Measurements on Au (at 546 nm) yield a reflectance of 72 %. Measurements on FeAs2 (at 540 nm, löllingite, minimum) yield a reflectance of 53 %. By experiment, one obtains for Rh (film, at 8000 nm, evaporated) a reflectance of 95 %. By experiment, one obtains for Ag3AuSe2 (at 420 nm, fischesserite, Rmax, average of two) a reflectance of 30 %. By experiment, one obtains for Au (at 550 nm) a reflectance of 82 %. Measurements on PbAgSb3S6 (at 580 nm, R2, maximum polarisation) yield a reflectance of 40 %. Measurements on CuFeS2 (I-42d, at 546 nm, chalcopyrite) yield a reflectance of 42 %. Measurements on CaF2 (Fm-3m, at 40000 nm, fluorite, polished surface) yield a reflectance of 61 %. Measurements on Cu3As (I-43d, at 580 nm, domeykite) yield a reflectance of 53 %. By experiment, one obtains for Ag2Te (at 546 nm, hessite, monoclinic) a reflectance of 38 %. By experiment, one obtains for Ni9Sb2S8 (P4/mmm, at 700 nm, tučekite, R1, polished section, natural mineral with minor Fe, Co) a reflectance of 52 %. By experiment, one obtains for Al (at 387.4 nm, 298 K) a reflectance of 92 %. Measurements on PdBiTe (P213, at 580 nm, michenerite) yield a reflectance of 59 %. By experiment, one obtains for CuBiS2 (at 470 nm, emplectite, lower value of bireflectant pair, read from dispersion curve) a reflectance of 35 %. Measurements on Cu4Fe5S8 (at 640 nm, haycockite, R2, polished section) yield a reflectance of 39 %. Measurements on Ag (at 9000 nm, polished surface) yield a reflectance of 99 %. By experiment, one obtains for Si (at 405 nm, mainly polished surfaces, 298 K) a reflectance of 48 %. Measurements on Mn (at 257 nm) yield a reflectance of 36 %. Measurements on Ta (at 579 nm) yield a reflectance of 44 %. Measurements on Ag (film, at 220 nm, freshly evaporated opaque film) yield a reflectance of 28 %. Measurements on Cr (at 700 nm, polished metal) yield a reflectance of 56 %. Measurements on TlCu7Se4 (at 580 nm, crookesite, R2, natural mineral, polished section) yield a reflectance of 37 %. Measurements on Cr1.5Fe0.2 (Pm-3m, at 440 nm, ferchromide) yield a reflectance of 55 %. Measurements on Zn (at 10000 nm, approximate) yield a reflectance of 98 %. By experiment, one obtains for Cr (film, at 600 nm, electroplated, 9° incidence, hemispherical collection, 298 K) a reflectance of 57 %. By experiment, one obtains for Ag (at 257 nm) a reflectance of 24 %. Measurements on Ag (at 590 nm, mean reflectance) yield a reflectance of 94 %. By experiment, one obtains for Ag (at 2000 nm, polished) a reflectance of 98 %. Measurements on TlFeS2 (at 400 nm, raguinite, R2, higher of the two polarised values) yield a reflectance of 28 %. Measurements on Co (at 500 nm) yield a reflectance of 65 %. Measurements on Pb (at 700 nm, polished surface, 293 K) yield a reflectance of 68 %. Measurements on Ag3Sb (Pmm2, at 580 nm, dyscrasite, R1, minimum for polarised light) yield a reflectance of 60 %.